Experiment gives CuGaS2 (I-42d, chalcopyrite, direct) a band gap of 2.4 eV. Experiment gives SiC (R3m, 21R, exciton energy gap, 4.2 K) a band gap of 2.9 eV. Experiments find that Ga0.98In0.02As (film, subcell lattice-matched to Ge) has a band gap of 1.4 eV. Experiment gives CdSe (P63mc, wurtzite, direct, 300 K) a band gap of 1.8 eV. Experiments find that GaAs (film, 4.1e+20 carriers per cm³, p-type, heavily C-doped, narrowed gap with band tailing, photoluminescence low-energy edge, 298 K) has a band gap of 1.3 eV. Experiment gives Na2ZnSnS4 (tetragonal) a band gap of 3.1 eV. Experiment gives Mg2Si a band gap of 0.8 eV. Experiments find that GaSb (F-43m, zincblende, direct, 298 K) has a band gap of 0.7 eV. Experiments find that CdTe (at approximately 700 C, Hall effect, 973 K) has a band gap of 1.1 eV. Experiments find that CdS (approximate value, optical absorption, 300 K) has a band gap of 2.4 eV. Experiments find that ZnS (F-43m, zincblende, direct, 300 K) has a band gap of 3.7 eV. Experiment gives AgCrO2 (delafossite) a band gap of 1.7 eV. Experiment gives MoTe2 (2H, approximate value) a band gap of 1.0 eV. Experiment gives CdS (P63mc, wurtzite, direct) a band gap of 2.5 eV. Experiment gives Pb7Sb8S19 (heteromorphite) a band gap of 1.4 eV. Experiments find that ZnO (approximate, 298 K) has a band gap of 3.4 eV. Experiments find that ZnO (film, undoped) has a band gap of 3.3 eV. Experiments find that CrSi2 (approximate value) has a band gap of 0.4 eV.